Laboratory data

composition	magnetic order (measured)
KFeF3 (cubic perovskite)	antiferromagnetic
Fe4(Fe(CN)6)3(H2O)14.8	ferromagnetic